Laboratory data

composition	zone-centre LO phonon (measured) [cm⁻¹]
CdS0.27Se0.73 (A1, lower of two modes, along c)	207.5
ZnO (P63mc, wurtzite, A1, bulk)	574
Ga0.525In0.475P (film, GaP-like mode, partially ordered alloy, 298 K)	383
CdTe (bulk, unstrained)	171
GaAs (F-43m, zincblende, 4 K)	297
AlSb	339.6
SiC (cubic)	972
GaN (P63mc, film, wurtzite, A1, 1 um layer on sapphire, 298 K)	737
SrF2 (Fm-3m, fluorite, 300 K)	383
ZnO (P63mc, wurtzite, E1)	588.3
ZnS0.015Se0.985 (Se-like (ZnSe-like) mode of two-mode mixed crystal)	252
NaCl	265
GaSb (F-43m, zincblende)	243
CdSe (hexagonal, 298 K)	210
GaP (approximate, 430 nm particles with bulk-like spectrum)	403
CdTe0.94Se0.06 (local mode of Se, not main mode, 293 K)	174.6
ZnO (film, E1, doped with 1 at% Eu, 298 K)	594
SrF2 (fluorite)	366
CaF2 (Fm-3m, fluorite, 300 K)	474
CdS (P63mc, film, wurtzite, A1, MOCVD film on Si)	303
InSb	191.3
ZnSe (300 K)	250
BaO	440
SiC	969.66